Experimental results

compound & method & magnetic anisotropy constant [MJ/m³] \\
\hline
Mn0.72Ga0.28 (I4/mmm, film, D0_22, uniaxial Ku, on Cr (001), 300 K) & experiment & 1.5 \\